Experimental results

[experimental] PuO2 (Fm-3m, fluorite): melting point = 2935 K